Experimental results

FeS2 (pyrite) was studied experimentally, and its transverse speed of sound equals 5030 m/s.
H2O (P63/mmc, ice Ih, 273.15 K) was studied experimentally, and its transverse speed of sound equals 1950 m/s.
SN (faster transverse mode, along [020]) was studied experimentally, and its transverse speed of sound equals 2000 m/s.
SiO2 (amorphous, from surface SV wave, 30 MHz, 293 K) was studied experimentally, and its transverse speed of sound equals 3750 m/s.
Zn4Si2O7(OH)2(H2O) (hemimorphite, single observed shear mode, near a-c plane; along = direction cosines, along [-0.576,0.022,-0.817], 298 K) was studied experimentally, and its transverse speed of sound equals 2970 m/s.
Ti (293 K) was studied experimentally, and its transverse speed of sound equals 3180 m/s.
As measured, PbIn0.135Mg0.1333Nb0.4017Ti0.33O3 (poled along [001]C, polarised parallel to poling, gives c44D, along [100]) is found to have a transverse speed of sound of 2960 m/s.
As measured, Zn4Si2O7(OH)2(H2O) (hemimorphite, single observed shear mode, near b-c plane; along = direction cosines, along [0.004,-1.000,0.003], 298 K) is found to have a transverse speed of sound of 2130 m/s.
As measured, Zn4Si2O7(OH)2(H2O) (hemimorphite, single observed shear mode, near a-b plane; along = direction cosines, along [-0.84,-0.541,0.036], 298 K) is found to have a transverse speed of sound of 2420 m/s.
Cu0.7Zn0.3 was studied experimentally, and its transverse speed of sound equals 2100 m/s.
CaF2 was studied experimentally, and its transverse speed of sound equals 3760 m/s.
As measured, PbS (Fm-3m, NaCl type) is found to have a transverse speed of sound of 1910 m/s.
As measured, TiO2 (P42/mnm, rutile, polarized [010]; from elastic constants, along [100]) is found to have a transverse speed of sound of 6760 m/s.
As measured, Fe (Im-3m, polycrystal, bcc) is found to have a transverse speed of sound of 3230 m/s.
SiC (ceramic, density 3.1 g/cm3) was studied experimentally, and its transverse speed of sound equals 7640 m/s.
SiO2 (quartz, 0° Y-cut thickness shear, constant field) was studied experimentally, and its transverse speed of sound equals 3850 m/s.
As measured, CaMgSi2O6 (diopside, isotropic Voigt-Reuss-Hill average from single-crystal elastic constants) is found to have a transverse speed of sound of 4520 m/s.
As measured, Zn4Si2O7(OH)2(H2O) (hemimorphite, single observed shear mode, near b-c plane; along = direction cosines, along [0.028,-0.967,0.252], 298 K) is found to have a transverse speed of sound of 2370 m/s.
Al55Li35.8Cu9.2 (icosahedral quasicrystal) was studied experimentally, and its transverse speed of sound equals 3800 m/s.
ZnO (P63mc, wurtzite, piezoelectrically stiffened, thickness-shear mode, in the basal plane) was studied experimentally, and its transverse speed of sound equals 2940 m/s.
AlN (P63mc, wurtzite) was studied experimentally, and its transverse speed of sound equals 6330 m/s.
LiNa5Mo9O30 (polarised along b, along a) was studied experimentally, and its transverse speed of sound equals 1280 m/s.
SiO2 (amorphous, fused silica) was studied experimentally, and its transverse speed of sound equals 3770 m/s.
As measured, Nb4AlC3 (413 MAX phase, average, in the basal plane) is found to have a transverse speed of sound of 4680 m/s.
LiTaO3 (fast shear mode, along a) was studied experimentally, and its transverse speed of sound equals 4210 m/s.
Ba0.4Na0.2NbO3 (orthorhombic mm2, thickness shear, piezoelectrically stiffened, along b) was studied experimentally, and its transverse speed of sound equals 3660 m/s.
SiO2 (quartz, AT-cut, thickness shear mode, along AT-cut plate normal) was studied experimentally, and its transverse speed of sound equals 3320 m/s.
As measured, SiO2 (amorphous) is found to have a transverse speed of sound of 3700 m/s.
Al was studied experimentally, and its transverse speed of sound equals 3130 m/s.
As measured, Ti is found to have a transverse speed of sound of 2960 m/s.
As measured, Fe3Al2(SiO4)3 (almandine, average over crystal directions, 298 K) is found to have a transverse speed of sound of 4770 m/s.